formula & method & electron affinity [eV] \\
\hline
Kr (solid, from V0 = gap minus photoemission threshold) & experiment & 0.3 \\
PbTe & experiment & 4.7 \\
TiO2 ((110) face, derived from measured work function minus bulk Fermi level depth) & experiment & 4.8 \\
Na2KSb (film, p-type, without Cs treatment) & experiment & 0.7 \\
ZrO2 (film) & experiment & 2 \\
BaTe (cubic, 298 K) & experiment & 1.43 \\
BaO & experiment & 0.57 \\
ZnTe (cubic) & experiment & 3.5 \\